Ir (at 2480 nm) by measurement -> refractive index 2.98
SnO2 (at 589 nm, along c) by measurement -> refractive index 2.097